By experiment, one obtains for FeS2 (pyrite, natural mineral, Ambasaguas, for Fe) an activation energy of diffusion of 42 kJ/mol.

Measurements on V (for Fe, 1233 to 1618 K) yield an activation energy of diffusion of 297.3 kJ/mol.

By experiment, one obtains for Fe (Im-3m, α, bcc, paramagnetic range, for As) an activation energy of diffusion of 219.8 kJ/mol.

Measurements on Ag (for Sb, 733 to 1223 K) yield an activation energy of diffusion of 160.5 kJ/mol.

Measurements on Mo0.6Nb0.4 (chemical interdiffusion, for Mo, 1673 to 2648 K) yield an activation energy of diffusion of 410.7 kJ/mol.

Measurements on Al0.10Fe0.90 (polycrystal, α, ferromagnetic state, for Fe, 765 to 941 K) yield an activation energy of diffusion of 195.9 kJ/mol.

By experiment, one obtains for Hf (polycrystal, α, host contains 3 wt.% Zr, for N, 823 to 1173 K) an activation energy of diffusion of 242.3 kJ/mol.

Measurements on Fe (Fm-3m, γ, average of literature values, for C) yield an activation energy of diffusion of 134.4 kJ/mol.

Measurements on ZnO (for Zn, 1173 to 1298 K) yield an activation energy of diffusion of 305.1 kJ/mol.

By experiment, one obtains for Ni (for Ni) an activation energy of diffusion of 279.2 kJ/mol.

Measurements on Fe (Im-3m, α, interstitial solute, for H) yield an activation energy of diffusion of 8.2 kJ/mol.

Measurements on NaAlSi3O8 (albite, for Li, 473 to 1073 K) yield an activation energy of diffusion of 146 kJ/mol.

Measurements on NaCl (Fm-3m, sodium chloride, representative literature value, for Cl) yield an activation energy of diffusion of 245 kJ/mol.

Measurements on Mg (hcp, self-diffusion, for Mg, along c) yield an activation energy of diffusion of 134 kJ/mol.

Measurements on Fe (γ, for Ni) yield an activation energy of diffusion of 295 kJ/mol.

By experiment, one obtains for W (polycrystal, for U, 2245 to 3000 K) an activation energy of diffusion of 389.4 kJ/mol.

Measurements on Mo0.16Ni0.84 (polycrystal, for Mo, 1273 to 1623 K) yield an activation energy of diffusion of 228.6 kJ/mol.

By experiment, one obtains for Ag (for Xe, 773 to 1073 K) an activation energy of diffusion of 157 kJ/mol.

Measurements on Al0.8Zn0.2 (polycrystal, for Zn, 621 to 783 K) yield an activation energy of diffusion of 109 kJ/mol.

By experiment, one obtains for Mo0.08Ni0.92 (polycrystal, for Mo, 1272 to 1673 K) an activation energy of diffusion of 229.9 kJ/mol.

By experiment, one obtains for Cu (for Au, 979 to 1283 K) an activation energy of diffusion of 191.3 kJ/mol.

Measurements on SiO2 (amorphous, vitreous silica, 22Na tracer, Infrasil fused quartz, for Na, 523 to 846 K) yield an activation energy of diffusion of 108 kJ/mol.

By experiment, one obtains for Al2O3 (R-3c, α, for O, 1773 to 1973 K) an activation energy of diffusion of 665 kJ/mol.

By experiment, one obtains for Al2O3 (polycrystal, for Ra, 673 to 1673 K) an activation energy of diffusion of 355 kJ/mol.